Task: give the experimental result for Zr (α).
Answer: unit cell a = 3.232 Å, c = 5.148 Å

Task: give the experimental result for HoB6 (Pm-3m, CaB6 type).
Answer: unit cell a = 4.097 Å